Measured properties

HgBa2CaCu2O6 (P4/mmm) | lab-measured | unit cell a = 3.853 Å, c = 12.722 Å
Se (hexagonal, selenium structure) | lab-measured | unit cell a = 4.34 Å, c = 4.95 Å
(Bi1.5Ni0.5)(Ni0.5Nb1.5)O7 (Fd-3m, cubic pyrochlore, nominal composition) | lab-measured | unit cell a = 10.535 Å
TbRh1.1Sn3.6 (face-centered-cubic phase III) | lab-measured | unit cell a = 13.774 Å
IrBiTe (pyrite-type derivative, 298 K) | lab-measured | unit cell a = 6.5 Å
Zr0.872Y0.256O2.128 (cubic, before vacuum annealing) | lab-measured | unit cell a = 5.152 Å
Nd0.044Y0.956Ca4O(BO3)3 | lab-measured | unit cell a = 8.076 Å, b = 16.02 Å, c = 3.527 Å
CoV3O8 (orthorhombic) | lab-measured | unit cell a = 14.379 Å, b = 9.945 Å, c = 8.453 Å
SrW0.5Co0.5O3 (tetragonal perovskite, cell of 1 formula unit) | lab-measured | unit cell a = 3.95 Å, c = 3.975 Å
Cu(UO2)2(PO4)2(H2O)12 (I4/mmm, torbernite, water content 8-12 H2O) | lab-measured | unit cell a = 7.05 Å
LaTiO3 (orthorhombic, Pbnm, 298 K) | lab-measured | unit cell a = 5.601 Å, b = 5.59 Å, c = 7.906 Å
Be13Np (Fm-3c, NaZn13 type, Np-rich side of homogeneity range) | lab-measured | unit cell a = 10.256 Å
Pb2Al4(OH)8(CO3)4(H2O)3 (dundasite) | lab-measured | unit cell a = 9.05 Å, b = 16.35 Å, c = 5.61 Å
GaPt3 (Pm-3m, γ', AuCu3 type) | lab-measured | unit cell a = 3.892 Å
LuFeO3 (Pbnm setting) | lab-measured | unit cell a = 5.213 Å, b = 5.547 Å, c = 7.565 Å
TiBr3 (β) | lab-measured | unit cell a = 6.6 Å, c = 6.1 Å
Cd3As2 (I41cd, α, tetragonal) | lab-measured | unit cell a = 12.65 Å, c = 25.44 Å
Be5B (P4/nmm, tetragonal) | lab-measured | unit cell a = 3.369 Å, c = 7.05 Å
MgGeO3 (orthopyroxene) | lab-measured | unit cell a = 18.661 Å, b = 8.954 Å, c = 5.346 Å
NaSi7O13(OH)3(H2O)3 (magadiite, natural, air dried, monoclinic indexing) | lab-measured | unit cell a = 7.25 Å, b = 7.25 Å, c = 15.69 Å
MnFe2(PO4)2(OH)2(H2O)8 (stewartite) | lab-measured | unit cell a = 10.398 Å, b = 10.672 Å, c = 7.223 Å
Rb0.44MoO3 (orthorhombic) | lab-measured | unit cell a = 7.724 Å, b = 37.624 Å, c = 7.385 Å
K2Mo15S19 (rhombohedral In2Mo15Se19 type) | lab-measured | unit cell a = 9.36 Å, c = 56.22 Å
WSi2 (C11 tetragonal) | lab-measured | unit cell a = 3.212 Å, c = 7.88 Å
Fe (fcc, 1428 K) | lab-measured | unit cell a = 3.65 Å
NiS (γ, hexagonal) | lab-measured | unit cell a = 3.43 Å, c = 5.34 Å
Al4(PO4)3(OH)3 (trolleite, monoclinic) | lab-measured | unit cell b = 7.162 Å
CaCe4S7 (cubic, solid solution CaS-2Ce2S3) | lab-measured | unit cell a = 8.614 Å
ZrAl3 (I4/mmm, ZrAl3 type (DO23)) | lab-measured | unit cell a = 4.011 Å, c = 17.32 Å
SiO2 (β-tridymite, hexagonal high-temperature phase) | lab-measured | unit cell a = 5.03 Å, c = 8.22 Å
RbCoCrF6 (Fd-3m, RbNiCrF6 type) | lab-measured | unit cell a = 10.277 Å
W5Si3 (I4/mcm, tetragonal) | lab-measured | unit cell a = 9.54 Å, c = 4.93 Å